Laboratory data

Q: What Néel temperature has been measured for TbPd2Si2?
A: 20 K.

Q: What Néel temperature has been measured for CoO?
A: 289 K.

Task: give the experimental result for NdFeO3 (distorted perovskite).
Answer: Néel temperature 687 K

Q: What Néel temperature has been measured for NaFeF3 (Pnma, orthorhombic perovskite, onset of long-range order, weak ferromagnetism)?
A: 90 K.

Task: give the experimental result for Fe2O3 (hematite (α)).
Answer: Néel temperature 958 K

Q: What Néel temperature has been measured for CuV2O6 (α)?
A: 22.4 K.

Task: give the experimental result for Fe0.87Mg0.13SiO3 (orthopyroxene, natural sample, Mg mainly on M1 sites).
Answer: Néel temperature 26 K

Task: give the experimental result for Tb (helical antiferromagnetic to paramagnetic).
Answer: Néel temperature 229 K